Reported measurements

- Cu (83 K): thermal conductivity (experimental) 578 W/(m K)
- CaO (ceramic, pore-free): thermal conductivity (experimental) 14 W/(m K)
- NaCl (77 K): thermal conductivity (experimental) 30 W/(m K)
- Sn (normal state, typical, depends on purity, 1 K): thermal conductivity (experimental) 7000 W/(m K)
- Yb (200 K): thermal conductivity (experimental) 39 W/(m K)
- Ni (400 K): thermal conductivity (experimental) 80.1 W/(m K)
- Nb (293 K): thermal conductivity (experimental) 52.3 W/(m K)
- Ti2AlC0.5N0.5 (298 K): thermal conductivity (experimental) 29.3 W/(m K)
- Al2O3 (R-3c, sapphire, 800 K): thermal conductivity (experimental) 13 W/(m K)
- BaZrO3 (perovskite, 1273 K): thermal conductivity (experimental) 3.42 W/(m K)
- Mg (commercially pure metal, 293 K): thermal conductivity (experimental) 155 W/(m K)
- W (1273 K): thermal conductivity (experimental) 111 W/(m K)